Er (low-temperature limit) by measurement -> Debye temperature 189 K
As2O5 (Debye fit near T = 0.3 theta, calorimetric) by measurement -> Debye temperature 240 K
CoSi (P213, B20, elastic) by measurement -> Debye temperature 625 K
Te (hexagonal, calorimetric) by measurement -> Debye temperature 180 K
KCl (from T^3 law below 5 K, calorimetric) by measurement -> Debye temperature 233 K
Lu (calorimetric, 293 K) by measurement -> Debye temperature 159 K
Li (from Bloch-Grüneisen function, resistivity) by measurement -> Debye temperature 330 K
CsI (elastic) by measurement -> Debye temperature 114 K